formula	linear thermal expansion coefficient (measured) [10⁻⁶/K]
Pb (99.9% pure, 293 to 373 K)	29.1
AlPO4 (AlPO-18, AEI-type, along c, 105 to 455 K)	-7.32
InSb (300 K)	4.7
Nb (273 to 1073 K)	7.72
Pb	27.08
MgO (773 K)	12.8
La0.3Sr0.7CoO3 (perovskite, mean value, 640 to 1023 K)	28.8
Te (hexagonal, 293 K)	18.2
Er (along c, 293 K)	16.6
TiN (cubic)	9.2
Co (273 to 373 K)	13.7
Be (P63/mmc, hcp, 273 to 373 K)	11
Nd (P63/mmc, hcp, along c)	11.7
CrSi2 (in the basal plane, 293 to 873 K)	9.2
ScB2 (average over directions, 293 to 873 K)	7.1
Ir (at STP)	6
CsF (Fm-3m, rocksalt, 293 K)	33.9
V (Im-3m, bcc, 298 K)	8.95
LiNbO3 (in the basal plane, 400 K)	17.5
Mg (293 to 923 K)	30.9
Cu (polycrystal, oxygen-free copper C10200, 293 to 573 K)	17.6
CaCO3 (R-3c, calcite, mean, measured up to 900 C, along a)	-2.8
SrLaAlO4 (tetragonal)	10.05
SiC (ceramic, sintered, 5% porosity, 293 to 1673 K)	4.6